CuIn2Se3.5 is characterized by a forbidden gap of 1.22 eV.

Bismuth selenide iodide (BiSeI) ($E_g$ = 1.32 eV) is a semiconductor.